Experimental results

When Fe (ε (hcp), high-pressure phase, extrapolated to zero pressure) is measured, the pressure derivative of the bulk modulus is 5.3.
When Mg1.82Fe0.18SiO4 (ringwoodite, isothermal, KT0 fixed at 187 GPa, Shim Au pressure scale) is measured, the pressure derivative of the bulk modulus is 4.
Researchers measured RbCl (Pm-3m, CsCl structure, high-pressure phase, equation-of-state fit extrapolated to zero pressure) and found that its pressure derivative of the bulk modulus is 5.4.
When SrSe (6-coordinate) is measured, the pressure derivative of the bulk modulus is 4.5.
When KCl (adiabatic) is measured, the pressure derivative of the bulk modulus is 5.3.
When Mg1.86Fe0.14SiO4 (Pnma, olivine, adiabatic modulus) is measured, the pressure derivative of the bulk modulus is 5.1.
When CaMgSi2O6 (C2/c, diopside, isothermal) is measured, the pressure derivative of the bulk modulus is 4.8.
When MgGeO3 (powder, ilmenite) is measured, the pressure derivative of the bulk modulus is 3.6.
When C70 (monoclinic (mc), 236 K) is measured, the pressure derivative of the bulk modulus is 15.
When MnO is measured, the pressure derivative of the bulk modulus is 4.9.
When Cd is measured, the pressure derivative of the bulk modulus is 6.6.
Researchers measured As2O5 and found that its pressure derivative of the bulk modulus is 5.3.
Researchers measured KF (Pm-3m, B2, high-pressure phase, extrapolated to zero pressure) and found that its pressure derivative of the bulk modulus is 5.4.
When K2ReCl6 is measured, the pressure derivative of the bulk modulus is 8.1.
Researchers measured Fe (ε, high-pressure phase, extrapolated to zero pressure, 298 K) and found that its pressure derivative of the bulk modulus is 5.3.
Researchers measured Si (isothermal, 298 K) and found that its pressure derivative of the bulk modulus is 4.7.
Researchers measured Be3Al2Si6O18 (P6/mcc, beryl, adiabatic modulus) and found that its pressure derivative of the bulk modulus is 3.9.
Researchers measured TlF and found that its pressure derivative of the bulk modulus is 4.2.